Values from experiment

compound & method & monoclinic angle β [°] \\
\hline
YbCl3 (monoclinic) & experiment & 110.2 \\
TiS3 (ZrSe3 type) & experiment & 97.74 \\
VO2 (M1, 298 K) & experiment & 122.6 \\
CaY(CO3)2F (synchysite-(Y), natural mineral, some Ce for Y) & experiment & 102.45 \\
ErCs(PO3)4 (type IV) & experiment & 106.32 \\
Na2ZnSi3O8 (monoclinic) & experiment & 103.7 \\
Bi2O(PO4)(OH) (smrkovecite) & experiment & 107 \\
(NPF2)4 (monoclinic, high-temperature form) & experiment & 109.5 \\